| compound | density [g/cm³], measured |
|---|---|
| CuCrTiSe4 (Fd-3m, spinel) | 5.575 |
| Nb3Al | 7.3 |
| NbGe0.15 (cubic Nb3Ge, Ge-poor limit of Nb3Ge phase at 1600 C) | 8.64 |
| MgAl2O4 (298 K) | 3.62 |